LaPbBiS4 by measurement -> unit cell a = 11.7 Å, b = 14.54 Å, c = 4.12 Å